formula & method & heat capacity [J/(mol K)] \\
\hline
Mg(NO3)2 (cubic, 298 K) & experiment & 141.93 \\
Re & experiment & 24.2 \\
Be (298 K) & experiment & 16.5 \\
NbC (298 K) & experiment & 36.8 \\
BaCO3 (289 to 320 K) & experiment & 80.14 \\
CrSi (298 K) & experiment & 45.1 \\
KBr (Fm-3m, B1, 298.15 K) & experiment & 52.31 \\
Co (solid) & experiment & 25.2 \\
CoF2 (298 K) & experiment & 68.9 \\
Ca(OH)2 (constant value given for range, 276 to 373 K) & experiment & 89.5 \\
SiC (273 K) & experiment & 23.4 \\
Cu (1858 data) & experiment & 25.3 \\